Measurements on FeOOH (lepidocrocite (γ), for Fe, 4.2 K) yield a hyperfine field of 45.8 T.
Measurements on Fe0.53Ni0.47 (fcc, average field, ambient pressure, 57Fe-enriched, for Fe, 298 K) yield a hyperfine field of 31.4 T.
Measurements on LaCo12B6 (Co in domain-wall centre, for Co, 4.2 K) yield a hyperfine field of 2.65 T.
By experiment, one obtains for Fe3O4 (magnetite, Fe site with isomer shift 0.25 mm/s, for Fe, 300 K) a hyperfine field of 49 T.
By experiment, one obtains for Bi0.665Dy0.035Pb0.3Fe0.85Nb0.15O3 (R3c, ceramic, rhombohedral perovskite, sextet 3, Pb(Fe0.5Nb0.5)O3-like site, 16% area, for Fe, 11 K) a hyperfine field of 53.59 T.
Measurements on Fe0.8Al0.2 (powder, bcc disordered, mean of distribution, mechanically alloyed 36 h, nanocrystalline, for Fe) yield a hyperfine field of 28 T.
By experiment, one obtains for Gd (at dilute Lu impurity, saturation value, field negative, for Lu) a hyperfine field of 20 T.
Measurements on Fe2O3 (hematite, dilute 181Ta impurity at Fe site, majority component, below Morin transition near 250 K, for Ta) yield a hyperfine field of 9.2 T.
By experiment, one obtains for K2NpO4 (for Np, 4.2 K) a hyperfine field of 109 T.
By experiment, one obtains for Pt0.07Ni0.93 (at 195Pt nucleus, field negative, for Pt, 29 K) a hyperfine field of 34 T.